Values from experiment

Experiment gives Ti a shear modulus of 41.4 GPa.

Experiment gives Mg (single-crystal shear on (0001) glide plane along glide direction, along [11-20]) a shear modulus of 16.67 GPa.

Experiment gives Cd a shear modulus of 24.2 GPa.

Experiments find that Al has a shear modulus of 27.1 GPa.

Experiment gives CaTiO3 (perovskite) a shear modulus of 104 GPa.

Experiments find that Pt (Fm-3m, fcc) has a shear modulus of 62.2 GPa.

Experiment gives SiO2 (quartz, isotropic average) a shear modulus of 44 GPa.

Experiments find that Sb has a shear modulus of 19.3 GPa.

Experiment gives Pt (approximate, sample dependent) a shear modulus of 64 GPa.

Experiments find that H2O (ice I, isotropic average, 270 K) has a shear modulus of 3.4 GPa.

Experiments find that CsBr (Pm-3m) has a shear modulus of 8.6 GPa.

Experiments find that W0.733Re0.267 (polycrystal, bcc, vacuum melted, 293 K) has a shear modulus of 159 GPa.

Experiment gives Si (473 K) a shear modulus of 66 GPa.

Experiment gives Ni76P24 (amorphous, quenched) a shear modulus of 33.5 GPa.

Experiment gives Sc (low reliability, 296 K) a shear modulus of 28.8 GPa.

Experiment gives C60 (3D-polymerized fullerite, superhard, quenched after synthesis at 12.5 GPa and 1000 K) a shear modulus of 280 GPa.

Experiment gives Si (derived from stiffness constants, along [100]) a shear modulus of 79 GPa.

Experiment gives Co2SiO4 (olivine, isotropic average, 298 K) a shear modulus of 62 GPa.

Experiments find that C (diamond, natural diamond) has a shear modulus of 534 GPa.

Experiments find that Fe (298 K) has a shear modulus of 80.3 GPa.

Experiments find that Ca3Cr2Si3O12 (Ia-3d, uvarovite, garnet, 298 K) has a shear modulus of 92 GPa.

Experiments find that SiC (polycrystal, 298 K) has a shear modulus of 170 GPa.

Experiment gives K (Im-3m, bcc, 90 K) a shear modulus of 1.27 GPa.

Experiment gives Ni (soft-annealed) a shear modulus of 79 GPa.

Experiment gives Pb(Mg0.3333Nb0.6667)0.7Ti0.3O3 (ceramic, after DC poling) a shear modulus of 27.3 GPa.

Experiments find that Ti (hcp) has a shear modulus of 41 GPa.

Experiments find that Ir (Fm-3m, (111) face, fcc, single-crystal shear modulus for slip in the {111} plane, not polycrystal average) has a shear modulus of 198 GPa.

Experiments find that Cu (approximate, depends on sample preparation) has a shear modulus of 45 GPa.

Experiment gives ZnS (P63mc, wurtzite, 298 K) a shear modulus of 33.3 GPa.

Experiment gives FeNiCoMn (polycrystal) a shear modulus of 77 GPa.

Experiments find that B4C (R-3m, 300 K) has a shear modulus of 190 GPa.

Experiment gives Mg1.8Fe0.2SiO4 (Pnma, olivine, 300 K) a shear modulus of 78.1 GPa.